Values from experiment

Researchers measured Mg2Al4Si5O18 (at 589 nm, cordierite, single value listed) and found that its refractive index is 1.6.
Researchers measured Be2BO3(OH) (at 589 nm, hambergite, least principal value) and found that its refractive index is 1.6.
When PbCu3(VO4)2Cl2 (Ibam, at 589 nm, leningradite, greatest principal value) is measured, the refractive index is 2.4.
When NiSO4(H2O)6 (at 486.1 nm, along c) is measured, the refractive index is 1.5.
Researchers measured SiO2 (at 589 nm, tridymite, orthorhombic, mean index) and found that its refractive index is 1.5.
Researchers measured NiCl2(H2O)6 (at 589 nm, middle principal value) and found that its refractive index is 1.6.
Researchers measured Al2O3 (at 1000 nm, sapphire, in the basal plane) and found that its refractive index is 1.8.
When Fe2(SO4)3 (at 589 nm, o, middle principal value) is measured, the refractive index is 1.8.
Researchers measured MgF2 (film, at 2000 nm, evaporated) and found that its refractive index is 1.4.
When Li2BeF4 (rhombohedral) is measured, the refractive index is 1.3.
Researchers measured Co(UO2)2(AsO4)2(H2O)8 (at 589 nm, metakirchheimerite, along c) and found that its refractive index is 1.6.
When MgCO3(H2O)5 (P21/m, at 589 nm, lansfordite, least principal value) is measured, the refractive index is 1.5.
Researchers measured Ca(UO2)2(VO4)2(H2O)9 (at 589 nm, tyuyamunite, greatest principal value) and found that its refractive index is 2.
Researchers measured NaAlSi3O8 (at 589 nm, albite, middle principal value) and found that its refractive index is 1.5.
When KAlSi3O8 (at 589 nm, microcline, single representative index of anisotropic mineral) is measured, the refractive index is 1.5.
When FeOOH (at 589 nm, goethite, least principal value) is measured, the refractive index is 2.3.
Researchers measured Be3Al2Si6O18 (at 589 nm, beryl, flux-grown, coloured by dopants, in the basal plane) and found that its refractive index is 1.6.
Researchers measured SiO2 (P222, at 589 nm, tridymite (low, orthorhombic), least principal value) and found that its refractive index is 1.5.
When CePO4 (at 589 nm, least principal value) is measured, the refractive index is 1.8.
When AgBr (infrared optical material) is measured, the refractive index is 2.2.
When SrAl3(PO4)2(OH)5(H2O) (R-3m, at 589 nm, goyazite, natural, Ukraine, in the basal plane) is measured, the refractive index is 1.6.
Researchers measured CaSnSi3O9(H2O)2 (at 589 nm, stokesite, single value) and found that its refractive index is 1.6.
When (UO2)3(SO4)2(OH)2(H2O)8 (at 589 nm, zippeite, least principal value) is measured, the refractive index is 1.7.
When CaMg(CO3)2 (R-3, at 589 nm, dolomite, least principal value) is measured, the refractive index is 1.5.
When CsI (at 11000 nm, 297 K) is measured, the refractive index is 1.7.
Researchers measured CaMgAl(PO4)2(OH)(H2O)4 (Pcca, at 589 nm, overite, least principal value) and found that its refractive index is 1.6.
Researchers measured Si (at 1100 nm, 300 K) and found that its refractive index is 3.5.
Researchers measured CaF2 (Fm-3m, at 394.524 nm, fluorite, relative to vacuum, 291 K) and found that its refractive index is 1.4.
When Ca(UO2)2(AsO4)2(H2O)8 (at 589 nm, uranospinite, tetragonal variety, in the basal plane) is measured, the refractive index is 1.6.
Researchers measured Ca2Al2.43Fe0.57Si3O12(OH) (at 589 nm, epidote, middle principal value) and found that its refractive index is 1.7.
Researchers measured MnTiO3 (R-3, at 671 nm, pyrophanite, in the basal plane) and found that its refractive index is 2.4.
Researchers measured GaP (at 775 nm) and found that its refractive index is 3.2.